Reported measurements

- Hg0.724Cd0.276Te (optical absorption, 298 K): band gap (measured) 0.27 eV
- AlAs (F-43m, zinc blende): band gap (measured) 2.1 eV
- YTiO3 (Mott gap, approximate): band gap (measured) 1.0 eV
- RuPAs: band gap (measured) 0.8 eV
- Cs2TeI6 (Fm-3m, indirect): band gap (measured) 1.5 eV
- SiC (P63mc, 6H, indirect, 298 K): band gap (measured) 2.86 eV
- BN (hexagonal, approximate value): band gap (measured) 5.8 eV
- SiC (α, indirect): band gap (measured) 3.02 eV
- AlAs (F-43m, sphalerite, indirect, 300 K): band gap (measured) 2.16 eV
- GaSb (F-43m, zincblende, direct, extrapolated to 0 K, 0 K): band gap (measured) 0.81 eV
- GaAs0.8P0.2 (film, solar cell absorber layer on GaAs substrate): band gap (measured) 1.69 eV
- Fe2O3 (R-3c, hematite, approximate, n-type): band gap (measured) 2.3 eV
- CdTe (bulk): band gap (measured) 1.54 eV
- Ag2O (direct, approximate): band gap (measured) 1.4 eV
- AlP (F-43m, sphalerite, conduction minimum at X): band gap (measured) 2.43 eV
- LiCl (Fm-3m, rock-salt): band gap (measured) 10.0 eV
- CuInS2 (film, sulfurized Cu-rich sputtered Cu/In layers, carrier concentration 1e16 cm-3): band gap (measured) 1.52 eV
- Ce2Te3: band gap (measured) 1.2 eV
- CuGaS2 (I-42d, chalcopyrite, direct): band gap (measured) 2.49 eV
- ZnSe (low temperature, photoluminescence excitation): band gap (measured) 2.82 eV
- AlAs (4 K): band gap (measured) 2.24 eV
- In0.49Ga0.51P (approximate, lattice-matched to GaAs, varies with ordering): band gap (measured) 1.9 eV
- ZnSnAs2 (I-42d, chalcopyrite): band gap (measured) 0.74 eV
- ZnS (cubic, direct, 0 K): band gap (measured) 3.84 eV